Experimental results

| formula | Frenkel pair formation energy [eV], measured |
|---|---|
| Cu (electron irradiated, for Cu) | 5.4 |
| MnF2 (for F) | 1.4 |
| PbF2 (Fm-3m, β, fluorite, 100 ppm Na+ doped, for F) | 1 |
| AgCl (cation Frenkel defect, enthalpy, for Ag) | 1.4 |
| CdTe (singly charged vacancy and interstitial, for Cd) | 1 |